Values from experiment

When Al2O3 (transparency range) is measured, the refractive index is 1.76.
When Ge2Sb2Te5 (film, at 780 nm, crystalline, 298 K) is measured, the refractive index is 5.1.
Researchers measured Ba6Ti2Nb8O30 (at 589.3 nm, along c, 298 K) and found that its refractive index is 2.293.
When NH4Cr(SO4)2(H2O)12 (at 589 nm, cubic) is measured, the refractive index is 1.4842.
Researchers measured Ca2B6O11(H2O)13 (at 589 nm, inyoite, synthetic, least principal value) and found that its refractive index is 1.491.
When PbSO4 (Pnma, at 589 nm, anglesite, greatest principal value, 293 K) is measured, the refractive index is 1.8947.
When RbF (at 589 nm, 298 K) is measured, the refractive index is 1.396.
When SiO2 (amorphous, film, at 633 nm, ion-assisted sputtering, 1200 V, 60 mA assist) is measured, the refractive index is 1.463.
Researchers measured K4P2O7 (at 589 nm, along c) and found that its refractive index is 1.502.
Researchers measured SrF2 (at 11000 nm) and found that its refractive index is 1.33.
Researchers measured KF (Fm-3m, at 589 nm, rock-salt) and found that its refractive index is 1.3629.
Researchers measured LiNbO3 (at 632.8 nm, 5 mol% MgO-doped, Li/Nb = 0.97, in the basal plane) and found that its refractive index is 2.2816.
When LiAlPO4F (P-1, at 589 nm, amblygonite, middle principal value) is measured, the refractive index is 1.6.
When AlF3 (at 589 nm, triclinic) is measured, the refractive index is 1.38.
When K2Fe(SO4)2(H2O)6 (at 589 nm, greatest principal value) is measured, the refractive index is 1.4969.
Researchers measured CaCO3 (R-3c, calcite, along c) and found that its refractive index is 1.483.
When HIO3 (at 400 nm, α, middle principal value, 293 K) is measured, the refractive index is 2.0545.
Researchers measured CaCO3 (R-3c, at 1761 nm, calcite, in the basal plane) and found that its refractive index is 1.6297.
When KCNS (at 589 nm, least principal value, 298 K) is measured, the refractive index is 1.532.
When CdS (at 10000 nm, hexagonal, in the basal plane, 300 K) is measured, the refractive index is 2.227.
Researchers measured Ge (approximate, infrared transmission region) and found that its refractive index is 4.
Researchers measured KMg3AlSi3O10F2 (at 589 nm, phlogopite, synthetic F end member, middle principal value) and found that its refractive index is 1.548.
Researchers measured CuCl2(H2O)2 (Pmna, at 589 nm, greatest principal value) and found that its refractive index is 1.731.
Researchers measured Al2SiO4F2 (at 656.3 nm, topaz, middle principal value) and found that its refractive index is 1.6154.
Researchers measured K2Mn2(SO4)3 (P213, langbeinite type, white light) and found that its refractive index is 1.572.
When Cu (at 484 nm, 298 K) is measured, the refractive index is 1.12.
When Nb2O5 (film, at 546 nm) is measured, the refractive index is 2.2.
When Al2O3 (corundum, visible light, average over directions) is measured, the refractive index is 1.76.
Researchers measured Cu (at 600 nm, bulk copper) and found that its refractive index is 0.1491.
When HgS (at 10600 nm, trigonal (32), in the basal plane, 293 K) is measured, the refractive index is 2.6.
When CaCO3 (R-3c, at 706.5 nm, calcite, along c) is measured, the refractive index is 1.4836.
Researchers measured Na0.30Ca0.70Al1.70Si2.30O8 (at 589 nm, bytownite (plagioclase), natural mineral, minor K and Fe, middle principal value) and found that its refractive index is 1.568.